Reported measurements

As measured, Ta (polycrystal, low coverage, for C2H4, 298 K) is found to have a heat of adsorption of 580 kJ/mol. Pd ((100) face, initial heat, low coverage, for CO) was studied experimentally, and its heat of adsorption equals 150 kJ/mol. As measured, Mn (initial heat of chemisorption, for O2) is found to have a heat of adsorption of 627 kJ/mol. As measured, Fe (polycrystal, desorption energy, beta2 state, for H) is found to have a heat of adsorption of 41 kJ/mol. As measured, Mo (initial heat, dissociative adsorption, for N2) is found to have a heat of adsorption of 264 kJ/mol. Fe ((110) face, initial heat, low coverage, for CO) was studied experimentally, and its heat of adsorption equals 96 kJ/mol. Pt ((211) face, extrapolated to zero coverage, for CO, 300 K) was studied experimentally, and its heat of adsorption equals 185 kJ/mol. As measured, Pt (chemisorption enthalpy, for O2) is found to have a heat of adsorption of 293 kJ/mol.